Values from experiment

Ag0.84Sn1.16Se2 (298 K) | experimental | standard entropy 182.7 J/(mol K)